{"formula": "CuCl2 (for Cu-Cl)", "source": "experimental", "bond length [Å]": 2.3}
{"formula": "Tl2O3 (Ia-3, Mn2O3 type, mean distance, six-coordinate metal, for Tl-O)", "source": "experimental", "bond length [Å]": 2.3}
{"formula": "Ca(NH2BH3)2(NH3)2 (Pna21, orthorhombic, shorter of two Ca-N bonds to amidoborane, for Ca-N)", "source": "experimental", "bond length [Å]": 2.4}
{"formula": "CaF2 (Fm-3m, fluorite, for Ca-F)", "source": "experimental", "bond length [Å]": 2.4}